Values from experiment

| composition | heat capacity [cal/(mol K)], experimental |
|---|---|
| Na (mean between 0 and 100 C, 273 to 373 K) | 7.06 |
| Ce | 6.47 |
| P (white, 282 K) | 5.89 |
| MgO (microcrystalline, 298 K) | 9 |
| Ca3(PO4)2 (low-temperature (SOL-A), 298 K) | 54.446 |
| BeS (298 K) | 7.961 |
| Pb (tabulated as Cv, said usable as Cp, 300 K) | 6.5 |
| MgSO4(H2O) (282 K) | 33 |
| PbO2 (298 K) | 14.608 |
| K2SiO3 (298 K) | 28.3 |
| U (300 K) | 6.649 |
| TaCr2 (298 K) | 17.34 |
| LaCl3 (298 K) | 24.76 |
| BeAl2O4 (273 to 373 K) | 25.4 |
| Ag3PO4 (mean over temperature range, 293 to 325 K) | 37.5 |
| Al2SiO5 (sillimanite, 298 K) | 30.4 |
| Fe (constant pressure, 293 K) | 6 |
| GaSe (298 K) | 11.594 |
| NbSi2 (298 K) | 15.443 |
| InN (298.15 K) | 9.96 |
| LuCl3(H2O)6 (extrapolated from below about 260 K to 298 K, 298 K) | 83.4 |
| Ni3S2 (interpolated from measured points, 298 K) | 28.12 |
| Be(OH)2 (β, 298 K) | 15.63 |
| TiC (298.15 K) | 8.08 |
| AgNO2 (298 K) | 18.8 |
| CaAl2SiO6 (calcium-aluminium pyroxene, 298 K) | 37.424 |
| Mg7Si8O22(OH)2 (anthophyllite, 298 K) | 150.33 |
| FeSi2.33 (α-lebeanite, 298 K) | 17.62 |
| FeCO3 (siderite, 298 K) | 19.6 |
| Mn (Solid I, 298 K) | 6.29 |
| Te (hexagonal (trigonal symmetry), 298 K) | 6.14 |
| P (298 K) | 5.1 |